Table 8. Band gap of some solids
Material	Eg (eV)
SbI3(S8)3	2.52
iodine (I)	1.3